{"formula": "TbZn", "source": "experimental", "Curie temperature [K]": 206}